formula & method & formation enthalpy [kJ/mol] \\
\hline
RuS2 & experiment & -201 \\
MoCl3 (298 K) & experiment & -392.9 \\
Al3Ti (γ) & experiment & -142.3 \\
MoO3 (298 K) & experiment & -746.1 \\
Ag2CO3 (298 K) & experiment & -506.14 \\
NH4NO3 (solid, 298 K) & experiment & -366.5 \\
Fe2O3 (298 K) & experiment & -822.16 \\
KH (Fm-3m, rock salt, 298 K) & experiment & -56 \\
CsBr (298.15 K) & experiment & -405.6 \\
Mo3Si (cubic) & experiment & -116.5 \\
Sn (α, cubic, relative to β-Sn) & experiment & -2 \\
NbI5 (298 K) & experiment & -270.3 \\